{"formula": "Si (film, nominal value)", "source": "experimental", "refractive index": 3.5}
{"formula": "C (at 5000 nm, diamond)", "source": "experimental", "refractive index": 2.381}
{"formula": "CaAl12O19 (at 589 nm, in the basal plane)", "source": "experimental", "refractive index": 1.757}
{"formula": "Fe3(PO4)2(H2O)8 (vivianite, yellow light, middle principal value)", "source": "experimental", "refractive index": 1.592}
{"formula": "Sb2S3 (Pnma, at 589 nm, stibnite, larger of two measured principal indices)", "source": "experimental", "refractive index": 5.17}
{"formula": "HfTiO4 (film, at 550 nm, orthorhombic, as deposited, XPS Hf:Ti 0.48:0.52)", "source": "experimental", "refractive index": 2.08}
{"formula": "CdTe (film, near infrared)", "source": "experimental", "refractive index": 3.05}
{"formula": "CaWO4 (at 420 nm)", "source": "experimental", "refractive index": 1.94}
{"formula": "AlAs (F-43m, at 560 nm, zinc-blende)", "source": "experimental", "refractive index": 3.2}
{"formula": "Rh (at 632.8 nm)", "source": "experimental", "refractive index": 2.15}
{"formula": "Mg2Ca5O(SiO3)6 (at 589 nm, middle principal value)", "source": "experimental", "refractive index": 1.627}
{"formula": "YbPO4 (at 589 nm, in the basal plane)", "source": "experimental", "refractive index": 1.676}
{"formula": "Al3(OH)3(PO4)2(H2O)5 (at 589 nm, wavellite, greatest principal value)", "source": "experimental", "refractive index": 1.553}
{"formula": "TiO2 (at 589 nm, in the basal plane)", "source": "experimental", "refractive index": 2.605}
{"formula": "SrTiO3 (at 590 nm)", "source": "experimental", "refractive index": 2.406}
{"formula": "ZrSiO4 (at 589 nm)", "source": "experimental", "refractive index": 2}
{"formula": "ZnS (at 643 nm)", "source": "experimental", "refractive index": 2.347}
{"formula": "TiO2 (Pbca, at 589 nm, brookite, least principal value)", "source": "experimental", "refractive index": 2.58}
{"formula": "SnO2 (P42/mnm, at 589 nm, cassiterite, greatest principal value)", "source": "experimental", "refractive index": 2.098}
{"formula": "Ca3Fe2(SiO4)3 (Ia-3d, andradite garnet, natural gem)", "source": "experimental", "refractive index": 1.888}
{"formula": "CaMg(CO3)2 (R-3, at 589 nm, dolomite, greatest principal value)", "source": "experimental", "refractive index": 1.68}
{"formula": "ZnSe (infrared, typical value in transparent range)", "source": "experimental", "refractive index": 2.4}
{"formula": "Zn0.84Mg0.16SO4(H2O)4 (P21/c, at 589 nm, boyleite, greatest principal value)", "source": "experimental", "refractive index": 1.536}
{"formula": "Zn2(AsO4)OH (at 589 nm, adamite, natural, Laurium, greatest principal value)", "source": "experimental", "refractive index": 1.758}